The conduction band of cadmium tin diarsenide (CdSnAs2) lies 0.26 eV above its valence band. Cs2CdGe3Se8 possesses a band gap of 2.49 eV. Take the band gap of ZnCd4Te5 to be 1.64 eV. How wide is the band gap in Li2CdGeS4? It's 3.15 eV.